Experiment gives Cr2AlC (211 MAX phase) a shear modulus of 116 GPa. Experiments find that Al (Fm-3m, fcc) has a shear modulus of 24 GPa. Experiments find that Pt (polycrystal, cast, 291 K) has a shear modulus of 61 GPa. Experiments find that Y (polycrystal, 298 K) has a shear modulus of 26.2 GPa.